formula, source, vacancy migration energy [meV]
"Ge (n-type, irradiated, annealing stage near 90 K)", experimental, 200